Reported measurements

Si (Fd-3m, Si-I (cubic diamond), pressure derivative 4) by measurement -> bulk modulus 108 GPa
Sn by measurement -> bulk modulus 52 GPa
LiB by measurement -> bulk modulus 48 GPa
NaF by measurement -> bulk modulus 46.7 GPa
Al67Ti25Fe8 (Pm-3m, L1_2, 298 K) by measurement -> bulk modulus 89 GPa
Mg0.9898In0.0102 (hexagonal, derived from measured stiffnesses, Voigt and Reuss averages equal, 298 K) by measurement -> bulk modulus 35.9 GPa
Sb (isothermal, 298 K) by measurement -> bulk modulus 38.3 GPa
Ir (300 K) by measurement -> bulk modulus 355 GPa
Mg2SiO4 (Imma, wadsleyite, 298 K) by measurement -> bulk modulus 172 GPa
Li (Im-3m, bcc, 298 K) by measurement -> bulk modulus 11.6 GPa
RbCl (Fm-3m, rock salt, isothermal, from single-crystal elastic constants, 300 K) by measurement -> bulk modulus 15.44 GPa
ZnAl2O4 (Fd-3m, powder, spinel, isothermal, 2nd-order Birch-Murnaghan fit, K'=4 fixed, 298 K) by measurement -> bulk modulus 207 GPa
SiO2 (α-quartz) by measurement -> bulk modulus 39 GPa
MgSiO3 (orthopyroxene, 298 K) by measurement -> bulk modulus 115.6 GPa
Hg (solid, solid, below room temperature) by measurement -> bulk modulus 38.2 GPa
LiCl (Fm-3m, rocksalt, low-temperature limit) by measurement -> bulk modulus 35.4 GPa
MoSi2 (I4/mmm, tetragonal, about 96% dense, 6.041 g/cc) by measurement -> bulk modulus 193.5 GPa
FeAl2O4 (hercynite spinel, adiabatic) by measurement -> bulk modulus 210.3 GPa
PbF2 (Fm-3m, fluorite, adiabatic, 300 K) by measurement -> bulk modulus 61.07 GPa
CaSO4 (anhydrite, 298 K) by measurement -> bulk modulus 54.38 GPa
Co (isothermal) by measurement -> bulk modulus 191.4 GPa
SiO2 (stishovite, adiabatic) by measurement -> bulk modulus 316 GPa
Al2O3 (adiabatic) by measurement -> bulk modulus 252.1 GPa
NaCl (isothermal, 300 K) by measurement -> bulk modulus 23.84 GPa